Cd2P4O12 (Cu2P4O12 type cyclotetraphosphate) by measurement -> unit cell a = 12.319 Å, b = 8.631 Å, c = 10.382 Å
Cu3Ge (ε1, monoclinic) by measurement -> unit cell a = 2.631 Å, b = 4.2 Å, c = 4.56 Å
Cr2Te3 (P-31c, trigonal Cr2S3 type, first of three samples) by measurement -> unit cell a = 6.787 Å, c = 12.059 Å
LiTm2Cl5 by measurement -> unit cell a = 15.288 Å, b = 6.506 Å, c = 7.15 Å
GdB6 (Pm-3m, CaB6 type) by measurement -> unit cell a = 4.114 Å
PbBr2 (orthorhombic) by measurement -> unit cell a = 8.038 Å, b = 9.518 Å, c = 4.717 Å
YBa2(Cu0.995Co0.005)3O6 (polycrystal, tetragonal 123, nitrogen-annealed, nominal oxygen content 6) by measurement -> unit cell a = 3.864 Å, c = 11.782 Å
Nd3Se4 (I-43d, Th3P4 type) by measurement -> unit cell a = 8.879 Å
Ti1.7P (orthorhombic) by measurement -> unit cell a = 7.438 Å, b = 9.752 Å, c = 6.505 Å
SrMn0.915Fe0.085O2.979 (R-3m, 15R) by measurement -> unit cell a = 5.449 Å, c = 33.804 Å
In0.21Co4Sb12 (filled skutterudite, 295 K) by measurement -> unit cell a = 9.059 Å
PrInAu (P-62m, powder, Fe2P type) by measurement -> unit cell a = 7.69 Å
BaCo1.2Ti1.2Fe9.6O19 (P63/mmc, ceramic, M-type hexaferrite, sintered with 3 wt% Bi2O3 and 0.25 wt% Nb2O5) by measurement -> unit cell a = 5.894 Å, c = 23.237 Å
GdSi1.7 (α-GdSi2 type, Si-deficient, nominal x about 0.3) by measurement -> unit cell a = 4.083 Å, b = 4.004 Å, c = 13.429 Å
Nb0.83Ti0.17 (cubic, arc-melted, annealed 600-750 C) by measurement -> unit cell a = 3.287 Å
Na6Mn2(CO3)4(SO4) (Fd-3, manganotychite) by measurement -> unit cell a = 13.995 Å